The bandgap of La₃NbO₇ is 3.9 eV. For Nb₃Sb, the bandgap is zero. NbSe₃ is a metal, with no bandgap. Nb₂Pt is metallic, so its bandgap is 0 eV.